Laboratory data

Al2Si2O5(OH)4 (dickite, 298.15 K) | lab-measured | standard entropy 197.07 J/(mol K)